Experimental results

CaP4O11 (at 589 nm, least principal value) by measurement -> refractive index 1.5
CuCl (F-43m, zincblende) by measurement -> refractive index 2
Na1.28Ca2.72Al5.04Si6.96O24.68Cl0.32 (at 600 nm, scapolite, natural mineral, along c) by measurement -> refractive index 1.6
BaTiSi3O9 (at 589 nm, benitoite, mean of principal indices) by measurement -> refractive index 1.8